Experimental results

composition, source, thermal conductivity [W/(m K)]
"Al2O3 (ceramic, hot-pressed, 99.7% dense, 298 K)", experimental, 28.8
"BiSe (lattice part, 300 K)", experimental, 0.6
"BeO (typical value, 1473.2 K)", experimental, 22
"CdCr2Se4 (Fd-3m, polycrystal, spinel, hot-pressed, over 90% dense, 298 K)", experimental, 3
"SiC (ceramic, β, cubic)", experimental, 41.8
Os, experimental, 90
KCl (195 K), experimental, 10.4
"Al2O3 (sapphire, along a, 311 K)", experimental, 32.4
"SiO2 (quartz, along c, 600 K)", experimental, 5
"Sb (hexagonal, 300 K)", experimental, 24
"Al2O3 (α, 293 K)", experimental, 29.3
"SiO2 (quartz, along c)", experimental, 13.93
"BN (ceramic, hot-pressed, perpendicular orientation, 1273 K)", experimental, 26.7
"MgO (ceramic, corrected to zero porosity, 1473 K)", experimental, 6.106
"K (bcc, 300 K)", experimental, 102.4
Pd (fcc), experimental, 71.2